Laboratory data

Q: What core-level binding energy has been measured for CaCl2 (2p3/2, for Ca)?
A: 347.8 eV.

Task: give the experimental result for Lu (4d3/2, for Lu).
Answer: core-level binding energy 206 eV

Task: give the experimental result for CuMoO4 (2p3/2, for Cu).
Answer: core-level binding energy 934.1 eV

Q: What core-level binding energy has been measured for Dy2O3 (3d5/2, for Dy)?
A: 1295 eV.

Task: give the experimental result for YbF3 (4f, ionization energy from vacuum level, lower-energy peak, for Yb).
Answer: core-level binding energy 16.7 eV

Task: give the experimental result for Cu2ZnSnS4 (film, 3d3/2, electrodeposited and sulfurized film, for Sn).
Answer: core-level binding energy 495.3 eV

Task: give the experimental result for Pb (4f5/2, for Pb).
Answer: core-level binding energy 141.6 eV

Task: give the experimental result for (In0.25Ga0.75)2O3 (film, 3d5/2, for In).
Answer: core-level binding energy 444.65 eV

Q: What core-level binding energy has been measured for Cu (3s, for Cu)?
A: 120 eV.

Q: What core-level binding energy has been measured for Cr (film, 2p3/2, cluster-deposited unoxidised metal, for Cr)?
A: 574.1 eV.

Task: give the experimental result for (Li(H2O)4)2Co(H2O)4Ce(H2O)3(CeMo12O42)(H2O)3 (3d, Ce4+, lower-energy peak, for Ce).
Answer: core-level binding energy 888.4 eV

Task: give the experimental result for In(IO3)3 (In 4d, ionization energy corrected for charging, for In).
Answer: core-level binding energy 24.1 eV

Task: give the experimental result for RbMnFe(CN)6 (low-temperature phase, 2p3/2, for Mn).
Answer: core-level binding energy 642.5 eV

Q: What core-level binding energy has been measured for Ni(OH)2 (film, Ni 2p3/2, fitted component of mixed corrosion film on Ni-20%Cu, 86 h in NaCl solution, for Ni)?
A: 856 eV.

Q: What core-level binding energy has been measured for MnO (Mn 2p3/2, for Mn)?
A: 640.6 eV.

Q: What core-level binding energy has been measured for NiAl2O4 (Ni 2p3/2, for Ni)?
A: 855.2 eV.